Cs3W2Cl9 (K7_1) | experimental | unit cell a = 7.36 Å, c = 17.09 Å
Ho2Rh3Ge5 (Lu2Co3Si5 type) | experimental | unit cell a = 9.93 Å, b = 11.98 Å, c = 5.81 Å
ZrN0.27H0.35 (P-3m1, hexagonal) | experimental | unit cell a = 3.27 Å, c = 5.24 Å
GaN (300 K) | experimental | unit cell a = 3.19 Å, c = 5.18 Å
Co3(AsO4)2 | experimental | unit cell a = 5.83 Å, b = 9.68 Å, c = 10.34 Å
YOHCO3 | experimental | unit cell a = 4.81 Å, b = 6.96 Å, c = 8.47 Å
Si (bulk, 300 K) | experimental | unit cell a = 5.43 Å
Mg7Si8O22(OH)2 (anthophyllite) | experimental | unit cell a = 18.5 Å, b = 17.9 Å, c = 5.27 Å
MgAgAs (F-43m, MgAgAs type (half-Heusler)) | experimental | unit cell a = 6.2 Å
AgPbCu2Bi5S10 (cupropavonite) | experimental | unit cell a = 13.45 Å, b = 4.02 Å, c = 33.06 Å
Pb5Sb4S11 (β, orthorhombic, axis setting with short b) | experimental | unit cell a = 23.53 Å, b = 4.04 Å, c = 21.27 Å
Sr5(PO4)3OH (apatite) | experimental | unit cell c = 7.29 Å